Experimental results

## PrB6
Measured results
Curie-Weiss temperature: -50 K

## CuCl2 (C2/m, monoclinic)
Measured results
Curie-Weiss temperature: -109 K

## TmMn6Al6 (I4/mmm, ThMn12 type)
Measured results
Curie-Weiss temperature: -18 K

## PrNi2
Measured results
Curie-Weiss temperature: 4 K

## NiF2 (100 to 300 K)
Measured results
Curie-Weiss temperature: -97 K

## La1.85Sr0.15Cu0.7Ni0.3O4 (tetragonal, fit 150-300 K with temperature-independent term)
Measured results
Curie-Weiss temperature: -20 K

## CaLaBaCu2.85Fe0.15O7 (Curie-Weiss fit 80-300 K with constant term)
Measured results
Curie-Weiss temperature: -4.25 K

## ErAl3
Measured results
Curie-Weiss temperature: 6 K

## NpPd3 (Pm-3m, AuCu3 type)
Measured results
Curie-Weiss temperature: -16 K

## HoNi2Si2
Measured results
Curie-Weiss temperature: 0 K

## NaMnCl3 (R-3, trigonal)
Measured results
Curie-Weiss temperature: 1 K

## DyCrO4 (I41/a, powder, scheelite, fit 40-300 K)
Measured results
Curie-Weiss temperature: -5.6 K

## CaFe4Sb12 (Im-3, filled skutterudite, Curie-Weiss fit above 200 K)
Measured results
Curie-Weiss temperature: 54 K

## NaCrO2 (printed as magnitude, antiferromagnetic coupling)
Measured results
Curie-Weiss temperature: -290 K

## EuRu4P12 (Im-3, filled skutterudite, Curie-Weiss fit above 50 K, along [111])
Measured results
Curie-Weiss temperature: 21 K

## CrBr2(H2O)6 (96 to 324.8 K)
Measured results
Curie-Weiss temperature: 0 K

## Na2NiFeF7 (weberite)
Measured results
Curie-Weiss temperature: -50 K

## MnFe2O4 (Fd-3m, polycrystal, spinel)
Measured results
Curie-Weiss temperature: 580 K

## CeRu2Si2
Measured results
Curie-Weiss temperature: -54 K

## HoRhSn (Fe2P type)
Measured results
Curie-Weiss temperature: 6 K

## ErH3
Measured results
Curie-Weiss temperature: -19 K

## CeIrGe3 (I4mm, BaNiSn3 type)
Measured results
Curie-Weiss temperature: -21 K

## Nd (P63/mmc, α (dhcp), polycrystal or directional average)
Measured results
Curie-Weiss temperature: 3.3 K

## TbPdSb (P63/mmc, CaIn2 type)
Measured results
Curie-Weiss temperature: -7 K